[measured] Si (with Ag, 300 K): Schottky barrier for electrons = 0.69 eV
[measured] GaN (with Ni): Schottky barrier for electrons = 1.12 eV
[measured] Si ((111) face, (1x1) interface, laterally homogeneous, with Ag): Schottky barrier for electrons = 0.76 eV
[measured] GaAs ((110) face, n-type, clean surface, with Cu): Schottky barrier for electrons = 0.82 eV
[measured] Al0.14Ga0.86N (film, ideality factor 1.56, with Au): Schottky barrier for electrons = 0.94 eV
[measured] CdSe (with Pt, 300 K): Schottky barrier for electrons = 0.37 eV
[measured] GaAs (n-type, approximate, with Au): Schottky barrier for electrons = 0.9 eV
[measured] BaHf0.5Ti0.5O3 (amorphous, film, optical gap minus valence band offset, with TiN): Schottky barrier for electrons = 1.2 eV